Experimental results

- VN (Fm-3m, B1): formation enthalpy (experimental) -217.3 kJ/mol
- PbO (298 K): formation enthalpy (experimental) -220.5 kJ/mol
- PH4I (298 K): formation enthalpy (experimental) -69.87 kJ/mol
- SrSO4 (298 K): formation enthalpy (experimental) -1454 kJ/mol
- FeO(OH) (α (goethite), 298 K): formation enthalpy (experimental) -559.6 kJ/mol
- CaCl2 (298.15 K): formation enthalpy (experimental) -795 kJ/mol
- B2S3 (298 K): formation enthalpy (experimental) -252.4 kJ/mol
- MnCO3 (MgCO3 type, 298 K): formation enthalpy (experimental) -895 kJ/mol
- NaOH (298 K): formation enthalpy (experimental) -426.6 kJ/mol
- SrO (298.15 K): formation enthalpy (experimental) -590.6 kJ/mol
- NaNO2 (298 K): formation enthalpy (experimental) -358.7 kJ/mol
- CdSe (hexagonal): formation enthalpy (experimental) -136 kJ/mol